Experimental results

K3MoOS3Cl (at 1320 nm, orthorhombic, greatest principal value) by measurement -> refractive index 1.87
KNa3Si4Al4O16 (P63, at 589 nm, nepheline, in the basal plane) by measurement -> refractive index 1.54
NaCa2Al5Si5O20(H2O)6 (at 589 nm, thomsonite, natural, Old Kilpatrick, near-ideal composition, middle principal value) by measurement -> refractive index 1.531
Hg2OCl (at 589 nm, terlinguaite, greatest principal value) by measurement -> refractive index 2.66